Experimental results

Experiments find that NH4H2PO4 (tetragonal paraelectric, 293 K) has an elastic constant C12 of 5.9 GPa.
Experiment gives Ti (hexagonal, adiabatic, 298 K) an elastic constant C12 of 92 GPa.
Experiments find that MgGa2O4 (Fd-3m, spinel, 295 K) has an elastic constant C12 of 148.02 GPa.
Experiment gives RbBr (Fm-3m, NaCl structure, adiabatic, 298 K) an elastic constant C12 of 4.9 GPa.